When Ni (approximate, depends on sample preparation) is measured, the shear modulus is 73 GPa.

Researchers measured CaMgSi2O6 (C2/c, diopside, 298 K) and found that its shear modulus is 72.7 GPa.

When AgCl (rocksalt) is measured, the shear modulus is 8.1 GPa.

Researchers measured Th (fcc) and found that its shear modulus is 28 GPa.